Measured properties

- NaF (Fm-3m, NaCl structure, from room-temperature elastic constants, elastic, 298 K): Debye temperature (lab-measured) 492 K
- Li (bcc): Debye temperature (lab-measured) 400 K
- KI (low-temperature limit, calorimetric): Debye temperature (lab-measured) 131 K
- Mg (moderate-temperature value): Debye temperature (lab-measured) 318 K
- Zn (approximate value): Debye temperature (lab-measured) 235 K
- Hg (solid): Debye temperature (lab-measured) 69 K
- Ag (calculated from measured single-crystal elastic constants, elastic): Debye temperature (lab-measured) 212 K
- V4O7: Debye temperature (lab-measured) 729 K
- Li (Debye fit near T = 0.3 theta, calorimetric): Debye temperature (lab-measured) 420 K
- B (for T near half the Debye temperature, calorimetric): Debye temperature (lab-measured) 1220 K
- C (Fd-3m, diamond, from specific heat at very low temperatures, calorimetric): Debye temperature (lab-measured) 2200 K
- HgSe (F-43m, sphalerite): Debye temperature (lab-measured) 151 K